Reported measurements

Al2O3 (in helium, 2123 K) | measured | mean surface energy 0.905 J/m²